Reported measurements

formula	density (measured) [g/cm³]
KCN (cubic, 298 K)	1.52
Fe2O3(SO3)4(H2O)9 (powder)	2.172
Pb3Sb2S6 (falkmanite, monoclinic, calculated from lattice parameters)	6.06
HfCl4	3.9
NiI2	5.83
NbBe12 (bct)	2.92
ZnGa2Te4 (defect chalcopyrite, structure assignment marked uncertain)	5.67
Al4(PO4)3(OH)3 (C2/c, trolleite)	3.09
PbS (galena)	7.61
(NH4)2UO2(SO4)2(H2O)2 (P21/c)	3.07
CuBiS2 (Pnma, emplectite, calculated from cell)	6.393
Ca3Fe2(SiO4)3 (andradite garnet)	3.836
Ba4Ge2PbSe8Br2 (orthorhombic, calculated from X-ray cell)	5.223
CsPbCl3 (Pm-3m, cubic perovskite, X-ray density, 323 K)	4.168
SiO2 (low cristobalite)	2.318
MgO (Fm-3m, NaCl type, mean of several determinations)	3.57
VO2	4.68
Pr2O3	6.87
HoB4	6.84
SrCl2	3.09
KHF2 (given as specific gravity, 298 K)	2.37
OsO4 (295 K)	4.91
XeO3 (solid)	4.55
La(NO3)3(H2O)6 (293 K)	2.354
MgHAsO4(H2O)7 (roesslerite, calculated from measured unit cell)	1.913
PbFe3(AsO4)(SO4)(OH)6 (beudantite, trigonal, calculated from X-ray cell)	4.49
LiNbO3 (corundum, 298 K)	4.65
NaCl (Fm-3m, halite, specific gravity)	2.16
SiC (beta)	3.15
CsMnCl3 (CsMnCl3 I (rhombohedral, 9-layer))	3.49
AgSbF6 (Ia-3, KSbF6 type, cubic)	4.75
Hf2SnC (211 MAX phase, theoretical density from lattice parameters)	11.8